{"formula": "ZrC", "source": "experimental", "linear thermal expansion coefficient [10⁻⁶/K]": 8}
{"formula": "Cs2CuCl3Br (powder, along b, 275 K)", "source": "experimental", "linear thermal expansion coefficient [10⁻⁶/K]": 49.8}